Measured properties

Mn(NH3)6(ClO4)2 (J1_1 (K2PtCl6 type)) | measured | unit cell a = 11.6 Å
Fe0.924O (Fm-3m, wustite (B1), 296 K) | measured | unit cell a = 4.289 Å
Nd2S3 (I-43d, γ, Th3P4-defect structure) | measured | unit cell a = 8.533 Å
Al2SiO5 (sillimanite, 298 K) | measured | unit cell a = 7.488 Å, c = 5.777 Å
Pr3Ti2TaO11 | measured | unit cell a = 3.869 Å, b = 20.389 Å, c = 5.505 Å
Mn0.05V0.96O (Fm-3m, NaCl type, 22% anion-sublattice defects) | measured | unit cell a = 4.08 Å
DyNiAl4 (YNiAl4 type) | measured | unit cell a = 4.056 Å, b = 15.13 Å, c = 6.63 Å
TaAl3 (I4/mmm, TiAl3 type (D0_22), face-centred F4/mmm cell) | measured | unit cell a = 5.42 Å, c = 8.54 Å
ZrO2 (Fm-3m, cubic) | measured | unit cell a = 5.124 Å
BaWO4 (tetragonal) | measured | unit cell a = 5.64 Å, c = 12.689 Å
CoO (NaCl type, tetragonally distorted) | measured | unit cell a = 4.26 Å
Cs0.95K0.05Cl (Pm-3m, CsCl type, 298 K) | measured | unit cell a = 4.1 Å
Pt (face-centered cubic) | measured | unit cell a = 3.923 Å
BaBa0.5Ta0.5O2.75 (perovskite, pseudocubic subcell, cube root of volume per formula unit) | measured | unit cell a = 4.345 Å
SnBi12S18I2 (hexagonal) | measured | unit cell a = 15.648 Å
CoAl0.3Fe1.7O4 (Fd-3m, powder, cubic spinel, 298 K) | measured | unit cell a = 8.367 Å
Ga2Se3 (cubic) | measured | unit cell a = 5.42 Å
PuAl3 (P63/mmc, PuAl3 type, hexagonal) | measured | unit cell a = 6.1 Å, c = 14.47 Å
Sr2ZnGe2OS6 (tetragonal) | measured | unit cell c = 6.172 Å
Ba2PbPuO6 (perovskite) | measured | unit cell a = 8.58 Å
CuNd3SnS7 (hexagonal) | measured | unit cell c = 6.021 Å
Mo2N (β, face-centred tetragonal, face-centred tetragonal cell, quenched) | measured | unit cell a = 4.18 Å, c = 4.016 Å
ZrC0.682 (ceramic) | measured | unit cell a = 4.697 Å
MnFe2O4 (Fd-3m, jacobsite) | measured | unit cell a = 8.505 Å